[measured] BaZrO3 (cubic perovskite, 298 K): unit cell = a = 4.191 Å
[measured] Na3Fe2S4: unit cell = a = 6.633 Å, b = 10.675 Å, c = 10.677 Å
[measured] MgSiO3 (enstatite (orthorhombic)): unit cell = a = 18.23 Å, b = 8.814 Å, c = 5.178 Å
[measured] LaNi4.3Mn0.4Al0.3: unit cell = a = 5.059 Å, c = 4.037 Å
[measured] Nd6Mn3.33S14 (P63, Ce6Al3.33S14 type): unit cell = a = 9.91 Å, c = 6.04 Å
[measured] Sr3Sm(PO4)3 (I-43d, powder, eulytite): unit cell = a = 10.129 Å
[measured] TiS0.5Te1.5 (P-3m1, CdI2 type): unit cell = a = 3.674 Å, c = 6.387 Å
[measured] Pr5Co2B6 (R-3m, 298 K): unit cell = a = 5.457 Å, c = 24.718 Å
[measured] GdFeO3 (orthorhombic perovskite, CaTiO3 type): unit cell = a = 5.35 Å, b = 7.67 Å, c = 5.61 Å
[measured] Li4Ti5O12 (Fd-3m, spinel): unit cell = a = 8.36 Å
[measured] Au3In (powder, beta-Cu3Ti type, orthorhombic): unit cell = a = 5.86 Å, b = 5.17 Å, c = 4.75 Å
[measured] CaH2 (C29 type): unit cell = a = 5.94 Å, b = 6.84 Å, c = 3.6 Å
[measured] Pb3CoNb2O9 (perovskite, 298 K): unit cell = a = 4.04 Å
[measured] Ca4Fe2(PO4)4(OH)2(H2O)3 (xanthoxenite): unit cell = a = 6.7 Å, b = 8.85 Å, c = 6.54 Å
[measured] YBa2Cu3O6.1 (tetragonal): unit cell = a = 3.856 Å, c = 11.819 Å
[measured] Ca9(HPO4)(PO4)5(OH) (calcium-deficient hydroxyapatite, Ca/P = 1.5, formula nominal): unit cell = a = 9.442 Å, c = 6.875 Å
[measured] FePO4(H2O)2 (phosphosiderite): unit cell = a = 8.67 Å, b = 9.79 Å, c = 5.3 Å
[measured] AuBr3 (P21/c setting): unit cell = a = 6.831 Å, b = 20.41 Å, c = 8.105 Å
[measured] MnI2 (P-3m1, CdI2 type): unit cell = a = 4.15 Å
[measured] Th(MoO4)2 (β (orthorhombic, low-temperature)): unit cell = a = 9.77 Å
[measured] VO2 (P42/mnm, rutile, high-temperature, 360 K): unit cell = a = 4.555 Å
[measured] Al2CuMg (S', orthorhombic, precipitate in Al-Li alloys): unit cell = a = 4.01 Å, b = 9.25 Å, c = 7.15 Å
[measured] Cu0.26V2O5 (β'): unit cell = a = 15.24 Å, b = 3.61 Å, c = 10.1 Å
[measured] Na2CrO4(H2O)4 (monoclinic): unit cell = a = 6.199 Å, b = 11.18 Å, c = 12.21 Å